Task: give the experimental result for Ge (double donor, 0/+, for oxygen thermal donor, Hall).
Answer: defect level below the conduction band 0.017 eV

Task: give the experimental result for Si (acceptor, after electron irradiation, for C interstitial).
Answer: defect level below the conduction band 0.12 eV

Q: What defect level below the conduction band has been measured for Si (acceptor -/0, interstitial, for V)?
A: 0.16 eV.

Task: give the experimental result for Ge (triple acceptor, third level, substitutional, for Cu).
Answer: defect level below the conduction band 0.26 eV

Task: give the experimental result for Si (acceptor, emission activation energy, T^2 prefactor, field 1e4 V/cm, for Co).
Answer: defect level below the conduction band 0.534 eV

Task: give the experimental result for CdSe (film, electron trap, evaporated film, for Se vacancy).
Answer: defect level below the conduction band 0.14 eV

Q: What defect level below the conduction band has been measured for GaAs (donor, interstitial, for Cu)?
A: 0.07 eV.

Task: give the experimental result for GaAs (film, thermal activation energy, one of three states of the center, for N-related metastable center).
Answer: defect level below the conduction band 0.41 eV

Task: give the experimental result for ZnS (double donor, activation energy, transition printed as V_S(-) to V_S, for S vacancy).
Answer: defect level below the conduction band 0.6 eV

Q: What defect level below the conduction band has been measured for Si (acceptor, for Ta)?
A: 0.22 eV.

Q: What defect level below the conduction band has been measured for Si (donor, (0/+) transition, for B interstitial)?
A: 0.13 eV.

Task: give the experimental result for Ge (donor, substitutional, for As).
Answer: defect level below the conduction band 0.013 eV

Task: give the experimental result for Si (electron trap, electron-irradiated n-type, for vacancy-oxygen complex (A center)).
Answer: defect level below the conduction band 0.18 eV

Q: What defect level below the conduction band has been measured for GaN (for N vacancy complex)?
A: 0.35 eV.

Task: give the experimental result for C (Fd-3m, diamond, donor, for P).
Answer: defect level below the conduction band 0.62 eV

Q: What defect level below the conduction band has been measured for Si (donor, interstitial Mn, substitutional Ga, for Mn-Ga pair)?
A: 0.42 eV.

Q: What defect level below the conduction band has been measured for Si (donor, 0/+, interstitial, for V)?
A: 0.45 eV.

Task: give the experimental result for SiC (P63mc, 6H, 0/+ transition, acceptor-like behaviour, semi-insulating, for carbon vacancy).
Answer: defect level below the conduction band 1.84 eV

Task: give the experimental result for GaN (donor, tentatively C on Ga site, for C).
Answer: defect level below the conduction band 0.4 eV

Task: give the experimental result for ZnS (donor, on Zn site, for Sc).
Answer: defect level below the conduction band 0.35 eV

Q: What defect level below the conduction band has been measured for Si (donor, thermal emission energy, for oxygen donor (450 C heat treatment))?
A: 0.07 eV.

Task: give the experimental result for GaAs0.7P0.3 (donor, for S).
Answer: defect level below the conduction band 0.04 eV

Q: What defect level below the conduction band has been measured for Ge (donor, substitutional, ionization energy, for P)?
A: 0.012 eV.

Q: What defect level below the conduction band has been measured for GaAs (donor on Ga site, for Sn)?
A: 0.006 eV.